Values from experiment

InSe (R3m, rhombohedral) by measurement -> density 5.59 g/cm³
Li2O2 by measurement -> density 2.297 g/cm³
S (rhombic, 288 to 298 K) by measurement -> density 2.07 g/cm³
MgCl2 by measurement -> density 2.4 g/cm³
Hg4SbO3(OH)3 (Cm, shakhovite, X-ray density) by measurement -> density 8.35 g/cm³
CaZrO3 (perovskite type) by measurement -> density 4.621 g/cm³
CaSO4(H2O)2 (gypsum, massive gypsum (alabaster), given as specific gravity) by measurement -> density 2.32 g/cm³
Ho3Fe5O12 (Ia-3d, garnet) by measurement -> density 6.76 g/cm³